Measurements on Li2SnS3 (monoclinic, approximate) yield a melting point of 750 °C.